Values from experiment

## SiC (F-43m, 3C, longitudinal, 298 K)
Measured results
electron mass: 0.67 m_e

## InAs (1.3e+18 carriers per cm³, n-type, heavily doped, at Fermi level)
Measured results
electron mass: 0.034 m_e

## SiC (P63mc, hexagonal)
Measured results
electron mass: 0.6 m_e

## Si (X (Delta) valleys, transverse)
Measured results
electron mass: 0.19 m_e

## InSb (average weighted mass)
Measured results
electron mass: 0.013 m_e

## AlSb (parallel to [100], corrected for nonparabolicity, longitudinal)
Measured results
electron mass: 1.8 m_e

## GaP (n-type, apparent mass at 119 um wavelength, depends on photon energy, longitudinal, 106 to 152 K)
Measured results
electron mass: 4.8 m_e

## InN (P63mc, wurtzite)
Measured results
electron mass: 0.065 m_e

## AlAs (zincblende, longitudinal)
Measured results
electron mass: 1.1 m_e

## SiC (P63mc, 6H, average perpendicular to c, in the basal plane, 300 K)
Measured results
electron mass: 0.42 m_e

## CdTe (F-43m, zincblende, band edge)
Measured results
electron mass: 0.0963 m_e

## GaP (conductivity mass, X minimum, n-type)
Measured results
electron mass: 0.37 m_e

## CuCl (film, from exciton shifts and reduced mass 0.39, 10 K)
Measured results
electron mass: 0.44 m_e

## InP (F-43m, polycrystal, 1.8e+19 carriers per cm³, zincblende, Te-doped, 300 K)
Measured results
electron mass: 0.121 m_e

## PbTe (density-of-states, single parabolic band analysis, n-type, 773 K)
Measured results
electron mass: 0.42 m_e

## ZnO (film, 2e+19 carriers per cm³, density-of-states, approximate, degenerate sputtered film)
Measured results
electron mass: 0.3 m_e

## Si (conductivity (optical) mass)
Measured results
electron mass: 0.2588 m_e

## GaAs (density-of-states, 300 K)
Measured results
electron mass: 0.066 m_e

## InS (orthorhombic)
Measured results
electron mass: 0.4 m_e

## InP (density-of-states)
Measured results
electron mass: 0.077 m_e

## ZnS (F-43m, zincblende)
Measured results
electron mass: 0.22 m_e

## GaAs (rounded to two digits, 298 K)
Measured results
electron mass: 0.063 m_e

## PbS (cubic, transverse, 298 K)
Measured results
electron mass: 0.08 m_e

## PbSe (band curvature mass of one valley, longitudinal, 298 K)
Measured results
electron mass: 0.085 m_e

## CdSnAs2 (effective mass from electrical measurements)
Measured results
electron mass: 0.02 m_e

## AlAs (F-43m, (100) minimum, transverse)
Measured results
electron mass: 0.19 m_e

## SiC (4H, density-of-states)
Measured results
electron mass: 0.77 m_e

## CdS (isotropic)
Measured results
electron mass: 0.2 m_e

## ZnS (at Γ)
Measured results
electron mass: 0.28 m_e

## Si (density-of-states, all valleys, 100 K)
Measured results
electron mass: 1.06 m_e

## InSb (1.8e+18 carriers per cm³, n-type, at the Fermi level of a degenerate sample)
Measured results
electron mass: 0.041 m_e

## Ge (Fd-3m, diamond, L minimum, transverse)
Measured results
electron mass: 0.082 m_e